Experimental results

Pu2S3 was studied experimentally, and its melting point equals 1730 °C.